$E_g$(CuLa₃GeS₇) = 2.57 eV. For LaRhSi₃, the band gap is zero.